WSe2 | experimental | density 9.3 g/cm³
Fe | experimental | density 7.9 g/cm³